composition	melting point (experimental) [°C]
H2SeO4	60
ThN (Fm-3m, NaCl type, under 2 atm nitrogen)	2820